Reported measurements

Rb2MoO4 (C2/m, powder, I, monoclinic) was studied experimentally, and its density equals 3.877 g/cm³.

As measured, Gd2S3 (α) is found to have a density of 6.187 g/cm³.

Pt0.899Ir0.101 (293 K) was studied experimentally, and its density equals 21.6 g/cm³.

Rh (at STP) was studied experimentally, and its density equals 12.44 g/cm³.

As measured, LuN is found to have a density of 11.592 g/cm³.

As measured, Au (Fm-3m, fcc, relative density, native gold) is found to have a density of 19.3 g/cm³.

As measured, Sr(MnO4)2(H2O)3 (cubic) is found to have a density of 2.75 g/cm³.

Na2Mg(SO4)2(H2O)4 (astrakhanite) was studied experimentally, and its density equals 2.23 g/cm³.

As measured, Ce0.33NbO3 (perovskite, from unit-cell volume) is found to have a density of 5.197 g/cm³.

As measured, Ce0.66Er2.34Ge1.28S7 (hexagonal, calculated from X-ray cell) is found to have a density of 5.507 g/cm³.

Mg3(SiO4)F1.8(OH)0.2 (Pnma, norbergite, from X-ray cell) was studied experimentally, and its density equals 3.186 g/cm³.

As measured, Y3Ga5O12 (Ia-3d, garnet) is found to have a density of 5.799 g/cm³.

TaI5 (Pnma, orthorhombic) was studied experimentally, and its density equals 5.8 g/cm³.

C60 (fullerene, crystalline samples before compression) was studied experimentally, and its density equals 1.67 g/cm³.

Ca2.04Mn0.81Fe1.44Mg0.03Al0.68Si3O12 (garnet, natural andradite-spessartine garnet, average value) was studied experimentally, and its density equals 3.98 g/cm³.

As measured, Te (P3121, trigonal) is found to have a density of 6.2 g/cm³.